Experimental results

Q: What optical gap has been measured for In2O3 (film, Sn-doped (ITO))?
A: 3.8 eV.